Sn (291 K) was studied experimentally, and its resistivity equals 11.338 μΩ cm. C (polycrystal, graphite, conductivity, pyrolytic graphite with aligned c axes, in the basal plane, 300 K) was studied experimentally, and its resistivity equals 44.2 μΩ cm. As measured, Mo (293 K) is found to have a resistivity of 5.58 μΩ cm. Na (commercially pure, 298 K) was studied experimentally, and its resistivity equals 4.76 μΩ cm. Au0.448Pd0.552 (60 wt% Au, 400 K) was studied experimentally, and its resistivity equals 28.23 μΩ cm. Ag (500 K) was studied experimentally, and its resistivity equals 2.86 μΩ cm. Cu (813 K) was studied experimentally, and its resistivity equals 5.5 μΩ cm. As measured, Ag (bulk metal, 293 K) is found to have a resistivity of 1.59 μΩ cm. As measured, Au0.9816Pd0.0184 (350 K) is found to have a resistivity of 3.32 μΩ cm. NiSi2 (film, 293 K) was studied experimentally, and its resistivity equals 34 μΩ cm. As measured, Li (150 K) is found to have a resistivity of 3.73 μΩ cm. Ag (Fm-3m, fcc, electrical conductivity, 300 K) was studied experimentally, and its resistivity equals 1.61 μΩ cm. Y0.88Ca0.12Ba2Cu3O6.793 (along c, 100 K) was studied experimentally, and its resistivity equals 2340 μΩ cm. As measured, Zr (α, 293 K) is found to have a resistivity of 41 μΩ cm. Fe0.0524Ni0.9476 (300 K) was studied experimentally, and its resistivity equals 10.9 μΩ cm. As measured, Pt (273 K) is found to have a resistivity of 10.3 μΩ cm. As measured, C12HNO3 (electrical conductivity, graphite intercalation compound, in the basal plane, 300 K) is found to have a resistivity of 3.7 μΩ cm. Ag0.798Pd0.202 was studied experimentally, and its resistivity equals 10.1 μΩ cm. Hf (α, 298 K) was studied experimentally, and its resistivity equals 35.1 μΩ cm. Li (conductivity, 298 K) was studied experimentally, and its resistivity equals 9.35 μΩ cm. As measured, YBa2Cu3O7 (film, approximate, c-axis oriented 1-2 um laser-ablated film on sapphire with reacted interface layer, in the basal plane, 298 K) is found to have a resistivity of 500 μΩ cm. C24K (stage 2, along c) was studied experimentally, and its resistivity equals 7500 μΩ cm. As measured, Cu (annealed, 293 K) is found to have a resistivity of 1.73 μΩ cm. As measured, Au0.684Pd0.316 (80 wt% Au, 400 K) is found to have a resistivity of 13.93 μΩ cm. As measured, Ni0.776Fe0.224 (78.5% Ni, taken as weight percent) is found to have a resistivity of 16 μΩ cm. Rh (293 K) was studied experimentally, and its resistivity equals 4.49 μΩ cm. As measured, Mo (2273 K) is found to have a resistivity of 60 μΩ cm. Mo (298 K) was studied experimentally, and its resistivity equals 5.4 μΩ cm. As measured, NbB (300 K) is found to have a resistivity of 40 μΩ cm. As measured, Zn (200 K) is found to have a resistivity of 3.83 μΩ cm. As measured, Fe (printed as conductivity, 293 K) is found to have a resistivity of 10 μΩ cm. Ga (orthorhombic, along b, 302.85 K) was studied experimentally, and its resistivity equals 8.1 μΩ cm.